Reported measurements

Experiment gives NbCl5 a melting point of 206 °C.